Measured properties

Measurements on SiO2 (quartz, in the basal plane, 273 to 691 K) yield a linear thermal expansion coefficient of 18.5 10⁻⁶/K.
Measurements on Tb (hcp, 298 to 1273 K) yield a linear thermal expansion coefficient of 11.7 10⁻⁶/K.
By experiment, one obtains for Fe (Im-3m, bcc, high-purity iron, 273 to 373 K) a linear thermal expansion coefficient of 12.1 10⁻⁶/K.
Measurements on Ge (293 K) yield a linear thermal expansion coefficient of 6.2 10⁻⁶/K.
Measurements on C (diamond, 300 K) yield a linear thermal expansion coefficient of 0.87 10⁻⁶/K.
Measurements on TiNi (Pm-3m, B2, austenite, near-equiatomic shape-memory alloy) yield a linear thermal expansion coefficient of 10 10⁻⁶/K.
Measurements on Al2O3 (R-3c, corundum, ruby, lightly Cr-doped, along c, 298 K) yield a linear thermal expansion coefficient of 6.7 10⁻⁶/K.
By experiment, one obtains for SrF2 (1300 K) a linear thermal expansion coefficient of 31.8 10⁻⁶/K.